Values from experiment

As measured, KZnF3 (Pm-3m) is found to have a static permittivity of 8.8. As measured, CaAl12O19 (at 1 MHz, 298 K) is found to have a static permittivity of 15. BaTiO3 (perpendicular to polar axis, along a, 300 K) was studied experimentally, and its static permittivity equals 4100. TiO2 (P42/mnm, ceramic, rutile, 1 MHz to 1 GHz, 293 K) was studied experimentally, and its static permittivity equals 80. As measured, Al2O3 (film, PE-ALD film on bare 4H-SiC, 298 K) is found to have a static permittivity of 6.7. Bi0.3925Na0.2925Sr0.315Ti0.9Mg0.05Zr0.05O3 (ceramic, 298 K) was studied experimentally, and its static permittivity equals 1320. As measured, SiC (hexagonal (listed as wurtzite)) is found to have a static permittivity of 10. As measured, MgCo2(VO4)2 (ceramic, microwave frequency, sintered at 900 C) is found to have a static permittivity of 9.4. As measured, Al2O3 (film, evaporated, at 1 kHz, 298 K) is found to have a static permittivity of 9. Na0.5Bi0.5TiO3 (ceramic, at 1 kHz) was studied experimentally, and its static permittivity equals 629. Si3N4 (RF substrate value) was studied experimentally, and its static permittivity equals 7.5. CaMgSi2O6 (diopside) was studied experimentally, and its static permittivity equals 7.2. Na0.47Bi0.47Ba0.06TiO3 (film, approximate, 100 Hz-1 MHz, polycrystalline film grown at 730 C on Pt, 298 K) was studied experimentally, and its static permittivity equals 700. SiC (labelled high frequency) was studied experimentally, and its static permittivity equals 10. BaTiO3 (tetragonal 4mm, constant stress (free), along a) was studied experimentally, and its static permittivity equals 2920. As measured, SrTiO3 (film, approximate, crystallised by 550-600 C anneal, 50 nm ALD film, Sr-rich (~60 at% Sr), Pt electrodes, at 100 kHz) is found to have a static permittivity of 85.